According to lab measurements, CaNH4AsO4(H2O)6 has a density of 1.91 g/cm³.

According to lab measurements, Fe3Al2(SiO4)3 (garnet) has a density of 4.25 g/cm³.

According to lab measurements, (SiO2)3H2O (silhydrite, calculated from unit cell) has a density of 2.116 g/cm³.

In the laboratory, Hf (theoretical (fully dense), 298 K) shows a density of 13.36 g/cm³.

According to lab measurements, HoCrS3 (P21/c, monoclinic) has a density of 5.72 g/cm³.

In the laboratory, La2LiHO3 (orthorhombic, approximate value) shows a density of 6.4 g/cm³.

According to lab measurements, Ni (Fm-3m, fcc, 99.0% pure commercial grade) has a density of 8.9 g/cm³.

According to lab measurements, Pb (cubic) has a density of 11.37 g/cm³.

In the laboratory, Co3O4 (Fd-3m, spinel) shows a density of 6.04 g/cm³.

In the laboratory, Cu(NO3)2(H2O)2.5 shows a density of 2.3 g/cm³.

In the laboratory, NiAl (body-centred cubic) shows a density of 5.86 g/cm³.

According to lab measurements, Ag0.808In0.143Cd0.049 (300 K) has a density of 10.17 g/cm³.

In the laboratory, SiC (F-43m, 3C, 300 K) shows a density of 3.22 g/cm³.

According to lab measurements, BP (F-43m, zincblende) has a density of 2.97 g/cm³.

In the laboratory, Pb (initial density of shock samples) shows a density of 11.35 g/cm³.

In the laboratory, Tb (hcp) shows a density of 8.28 g/cm³.

In the laboratory, U (given as specific gravity) shows a density of 19.05 g/cm³.

According to lab measurements, In2Se3 (P63/mmc) has a density of 5.67 g/cm³.

According to lab measurements, Pb8As2O13(H2O)0.5 (specific gravity 15/15 C, 288 K) has a density of 8.04 g/cm³.

In the laboratory, K9In9GeSb22 (triclinic, calculated from X-ray cell) shows a density of 4.851 g/cm³.

In the laboratory, Mg4(CO3)3(OH)2(H2O)3 (hydromagnesite) shows a density of 2.24 g/cm³.

In the laboratory, Cu (fcc, 293 K) shows a density of 8.933 g/cm³.

In the laboratory, Be (293 K) shows a density of 1.845 g/cm³.

In the laboratory, LiHo3GeS7 (hexagonal, calculated from X-ray cell) shows a density of 5.556 g/cm³.

In the laboratory, Re3B (orthorhombic, theoretical density from lattice) shows a density of 19.36 g/cm³.

In the laboratory, Na2Ge2S5 (orthorhombic) shows a density of 2.69 g/cm³.

In the laboratory, Pr3Si1.25Se7 (hexagonal) shows a density of 5.7899 g/cm³.

In the laboratory, UN2 (cubic, theoretical (full) density) shows a density of 11.73 g/cm³.

According to lab measurements, Mg3(AsO4)2(H2O)8 (hoernesite, artificial) has a density of 2.609 g/cm³.

In the laboratory, PbBi2Te2S2 (aleksite, trigonal, calculated from X-ray cell) shows a density of 7.8 g/cm³.

According to lab measurements, TaB2 (given as specific gravity) has a density of 12.5 g/cm³.

According to lab measurements, AlN (298 K) has a density of 3.3 g/cm³.